The gap of CeCu₂Si₂ is 0 eV, as it is metallic.

It takes 1.8 eV to lift an electron across the gap of ZnCe₆Si₂S₁₄.

With a gap of about 0.5 eV, B₆Si is a semiconductor.

Tl₂SiS₃ possesses a gap of around 2.6 eV.